Q: What Vickers hardness has been measured for Pt0.901Au0.099 (10 wt% Au, solution-treated)?
A: 100 kgf/mm².

Task: give the experimental result for Mg70Ca10Al20 (amorphous, rapidly quenched ribbon).
Answer: Vickers hardness 199 kgf/mm²

Task: give the experimental result for TiN (film, cathodic arc ion plated coating, 5-7 um thick).
Answer: Vickers hardness 2500 kgf/mm²

Task: give the experimental result for Os.
Answer: Vickers hardness 530 kgf/mm²

Task: give the experimental result for Al2O3 (ceramic, 99.7% purity, density 3.95 g/cm3, grain size 4 um).
Answer: Vickers hardness 1900 kgf/mm²

Q: What Vickers hardness has been measured for HfO2?
A: 780 kgf/mm².

Q: What Vickers hardness has been measured for NbB2?
A: 3130 kgf/mm².

Q: What Vickers hardness has been measured for Fe0.736Si0.164Al0.100 (Sendust, 9.5 wt% Si, 5.6 wt% Al, typical value)?
A: 480 kgf/mm².

Q: What Vickers hardness has been measured for BN (P63mc, ceramic, wurtzite, 500 g load, sintered compact about 95% dense)?
A: 2500 kgf/mm².

Task: give the experimental result for Lu.
Answer: Vickers hardness 44 kgf/mm²

Task: give the experimental result for MoC.
Answer: Vickers hardness 1800 kgf/mm²

Task: give the experimental result for Co10Cr20Fe30Ni40.
Answer: Vickers hardness 126.5 kgf/mm²